Values from experiment

## Ca3Be2(PO4)2(PO3OH)2(H2O)4 (fransoletite)
Measured results
monoclinic angle β: 96.52 °

## NaCaB5O8(OH)2(H2O)3 (tuzlaite)
Measured results
monoclinic angle β: 92.97 °

## Li2Sr2Al(PO4)3 (monoclinic)
Measured results
monoclinic angle β: 91.47 °

## K(NbO)P2O7
Measured results
monoclinic angle β: 90.98 °

## Cu1.96S (djurleite, 298 K)
Measured results
monoclinic angle β: 90.13 °

## Ca2Mg5Si8O22(OH)2 (tremolite)
Measured results
monoclinic angle β: 104.6 °

## PuNi4 (monoclinic)
Measured results
monoclinic angle β: 100 °

## Se1.1S6.9 (gamma-sulfur type, monoclinic, approximate composition)
Measured results
monoclinic angle β: 123.9 °

## UO3 (powder, β)
Measured results
monoclinic angle β: 99.03 °

## K2CuSi4O10
Measured results
monoclinic angle β: 110.94 °

## CaSO4(H2O)2 (gypsum)
Measured results
monoclinic angle β: 118.43 °

## Ca2SiO4(H2O) (hillebrandite)
Measured results
monoclinic angle β: 90 °

## Gd2B5 (monoclinic)
Measured results
monoclinic angle β: 102.16 °

## Zr0.95Ce0.05O2 (monoclinic, hydrothermally treated at 1400 C)
Measured results
monoclinic angle β: 99.13 °

## KAlSi3O8 (high sanidine, monoclinic)
Measured results
monoclinic angle β: 115.98 °

## Sr2EuMoO6 (rock-salt-ordered double perovskite)
Measured results
monoclinic angle β: 90.23 °

## Ag2PbBi4Se8 (litochlebite, monoclinic)
Measured results
monoclinic angle β: 109.11 °

## KMo2P3O13 (α)
Measured results
monoclinic angle β: 126.42 °

## Ca2Fe9O13
Measured results
monoclinic angle β: 99.2 °

## Sb3As (paradocrasite)
Measured results
monoclinic angle β: 123.14 °

## PuF4 (monoclinic)
Measured results
monoclinic angle β: 126 °

## (NH4)3HP2O7
Measured results
monoclinic angle β: 110.8 °

## La2Se3O9 (powder)
Measured results
monoclinic angle β: 91 °

## Sn4Pb4FeSb2S15 (incaite, pseudo-tetragonal layer of misfit structure)
Measured results
monoclinic angle β: 90.28 °

## K3HW2O4F6
Measured results
monoclinic angle β: 138.2 °

## Mn3(P3O9)2(H2O)10
Measured results
monoclinic angle β: 107.37 °

## Ni5.33Nb0.67B2O10
Measured results
monoclinic angle β: 101.84 °

## CdHo4S7 (monoclinic)
Measured results
monoclinic angle β: 106 °

## CeNb3O9 (monoclinic A-site-deficient perovskite)
Measured results
monoclinic angle β: 90.29 °

## Fe8.99S10 (pyrrhotite-5C, 100 K)
Measured results
monoclinic angle β: 90.023 °

## Na2Cu(CO3)2 (powder, juangodoyite)
Measured results
monoclinic angle β: 116.23 °

## FeCl2(H2O)4
Measured results
monoclinic angle β: 112.17 °